| compound | magnetic order, lab-measured |
|---|---|
| Sr2IrO4 (canted moments in basal plane) | antiferromagnetic |
| Zn0.97Co0.03O (film, PLD film grown at low oxygen pressure) | ferromagnetic |
| BiCr0.4Ga0.6O3 (R3c, canted, weak ferromagnetism) | antiferromagnetic |
| TbFe6Ge6 | antiferromagnetic |
| Nb2Mn4O9 (P-3c1, Nb2Mn4O9 type, at liquid nitrogen temperature) | antiferromagnetic |
| Ni2MnGa (Heusler) | ferromagnetic |
| Fe0.5Mn0.5 (γ (fcc)) | antiferromagnetic |
| NaCoF3 | antiferromagnetic |
| Cr0.9345Fe0.0551Mn0.0104 (bcc) | antiferromagnetic |
| YMnO3 | antiferromagnetic |
| Pb2FeNbO6 (B-site ordered perovskite) | antiferromagnetic |
| SmB2C2 | antiferromagnetic |
| NiMn (equiatomic ordered alloy) | antiferromagnetic |
| K2CuF4 (K2NiF4 type) | ferromagnetic |
| Ni2MnSn | ferromagnetic |
| FeCl3 (R-3, helical spin structure) | antiferromagnetic |